Si (298 K) | experimental | density 2.3 g/cm³
MgSO4 (Cmcm) | experimental | density 2.9 g/cm³
CaCd2As2 (P-3m1, CaAl2Si2 type, X-ray density) | experimental | density 5.7 g/cm³
PbO2 (plattnerite (tetragonal)) | experimental | density 9.4 g/cm³
Ag1.18Cu0.82S (mckinstryite, directly measured) | experimental | density 6.6 g/cm³
Cu(UO2)2(SiO3)2(OH)2(H2O)5 (P-1, cuprosklodowskite, calculated from X-ray cell) | experimental | density 3.8 g/cm³
Li3As (X-ray density) | experimental | density 2.5 g/cm³
K2Fe(SO4)2(H2O)6 | experimental | density 2.2 g/cm³